Calcium aluminum silicon nitride possesses a gap of around 4.91 eV. Ti₄AlN₃ is a metal (E_g = 0 eV).